Reported measurements

K2NiF4 (I4/mmm, K2NiF4 type, four equatorial bonds of the octahedron, for Ni-F) was studied experimentally, and its bond length equals 2.006 Å.
As measured, (AsCl4)(AsF6) (in AsF6 anion, for As-F) is found to have a bond length of 1.72 Å.
As measured, CaCu2.3Mn4.7O12 (Im-3, perovskite-related, cubic Im3, nominally CaCu3Mn4O12, composition from neutron refinement, for Cu-O) is found to have a bond length of 1.942 Å.
AlB2 (AlB2 type, for B-B) was studied experimentally, and its bond length equals 1.73 Å.